Laboratory data

By experiment, one obtains for Ba0.2Sr0.8TiO3 (Pm-3m, ceramic, cubic perovskite, X-ray (theoretical) density from measured unit cell volume) a density of 5.317 g/cm³.